Reported measurements

## Pt0.442Rh0.558 (800 K)
Lab-measured results
thermal conductivity: 64.9 W/(m K)

## Ge0.3Si0.7 (1.8e+20 carriers per cm³, p-type, B-doped, 573 K)
Lab-measured results
thermal conductivity: 4.8 W/(m K)

## Al2O3 (ceramic, density 3.60 g/cm3, not fully dense)
Lab-measured results
thermal conductivity: 17 W/(m K)

## Bi (194 K)
Lab-measured results
thermal conductivity: 10.5 W/(m K)

## HfB2 (ceramic, hexagonal, 1273 K)
Lab-measured results
thermal conductivity: 80 W/(m K)

## Al2SiO5 (sillimanite, 293 K)
Lab-measured results
thermal conductivity: 9.1 W/(m K)

## MgTiO3 (ceramic, 1.7% porosity, 1250 K)
Lab-measured results
thermal conductivity: 1.7 W/(m K)

## Fe (Armco iron, 99.75% pure, 200 K)
Lab-measured results
thermal conductivity: 80.6 W/(m K)